UO3 is a semiconductor whose bandgap is 2.3 eV. The bandgap of UIrGa is 0 eV, as it is metallic.